Q: What bond length has been measured for VOSO4 (α, short vanadyl V=O bond, for V-O)?
A: 1.6 Å.

Q: What bond length has been measured for Y2Ti2O7 (Fd-3m, pyrochlore, for Y-O)?
A: 2.2 Å.

Q: What bond length has been measured for TiO2 (P42/mnm, rutile, mean Ti-O distance, for Ti-O)?
A: 2 Å.

Task: give the experimental result for FeAl2O4 (hercynite, mean of six cation-oxygen distances in octahedral site, for Al-O).
Answer: bond length 1.9 Å

Q: What bond length has been measured for AsCl5 (axial bond, for As-Cl)?
A: 2.2 Å.

Q: What bond length has been measured for BN (hexagonal, graphite-like, for B-N)?
A: 1.4 Å.

Q: What bond length has been measured for Al8FeMg3Si6 (hP18, Al(3) site, for Al-Mg)?
A: 2.9 Å.

Task: give the experimental result for WC (for W-C).
Answer: bond length 2.2 Å

Task: give the experimental result for ZnPo (F-43m, sphalerite (B3), for Zn-Po).
Answer: bond length 2.7 Å

Q: What bond length has been measured for Ce7Pt3 (P63mc, Th7Fe3 type, minimum Ce-Ce spacing, for Ce-Ce)?
A: 3.5 Å.

Task: give the experimental result for Ba2CuO2Cl (R-3m, for Ba-Cl).
Answer: bond length 3.3 Å

Task: give the experimental result for ScBO3 (R-3c, calcite type, for Sc-O, 298 K).
Answer: bond length 2.1 Å

Q: What bond length has been measured for CoNb4P (P4/mcc, Nb4CoSi type, for Co-Nb)?
A: 2.6 Å.

Q: What bond length has been measured for Ru (for Ru-Ru)?
A: 2.6 Å.

Task: give the experimental result for Na2Pt(CN)4(H2O)3 (P-1, shortest of four intra-chain Pt-Pt stacking distances, for Pt-Pt).
Answer: bond length 3.7 Å

Q: What bond length has been measured for Mn4Nb2O9 (P-3c1, Nb-O(2), shortest Nb-O distance, for Nb-O, 298 K)?
A: 1.9 Å.

Q: What bond length has been measured for Li7Sn2 (Cmmm, Ge2Li7 type, shortest, for Li-Li)?
A: 2.6 Å.

Q: What bond length has been measured for SrS (for Sr-S)?
A: 3 Å.

Task: give the experimental result for LiNbO3 (ferroelectric, shorter of two Nb-O distances in octahedron, for Nb-O, 297 K).
Answer: bond length 1.9 Å

Task: give the experimental result for LaGdCuO4 (within the CuO2 sheet, for Cu-O).
Answer: bond length 1.9 Å

Q: What bond length has been measured for CuI (for Cu-I)?
A: 2.6 Å.

Q: What bond length has been measured for FeO (Fm-3m, NaCl structure, for Fe-O)?
A: 2.1 Å.

Task: give the experimental result for Al4.5Si1.5O9.75 (Pbam, 3/2-mullite, tetrahedral T*-O1, partly occupied site, average structure, for (Al,Si)-O).
Answer: bond length 1.8 Å

Q: What bond length has been measured for NiS (R3m, millerite, within Ni3 triangles, for Ni-Ni)?
A: 2.5 Å.

Task: give the experimental result for FeSnF6(H2O)6 (R-3, for Fe-O).
Answer: bond length 2.1 Å

Task: give the experimental result for SrBe3O4 (Sr-O(2) bond, for Sr-O).
Answer: bond length 2.7 Å

Q: What bond length has been measured for Bi(OH)CrO4 (orthorhombic, mean over nearest 5 or 6 O, for Bi-O)?
A: 2.4 Å.

Task: give the experimental result for TlMnCl3 (Pm-3m, G0, cubic perovskite, for Tl-Cl).
Answer: bond length 3.5 Å

Q: What bond length has been measured for CaCl2 (rutile type, the other two bonds of the octahedron, for Ca-Cl)?
A: 2.7 Å.

Q: What bond length has been measured for Ir (fcc, for Ir-Ir, 293 K)?
A: 2.7 Å.

Task: give the experimental result for Bi1.2Pb0.8Sr2Y0.6Ca0.4Cu2O8 (Pnna, 2212-type, modulation-free, shortest, mixed Bi/Pb site, to O4, for Bi-O).
Answer: bond length 2.1 Å

Q: What bond length has been measured for Mn3(OH)4AsO4 (flinkite, Mn2+ site, octahedral, shortest bond, for Mn-O)?
A: 2.1 Å.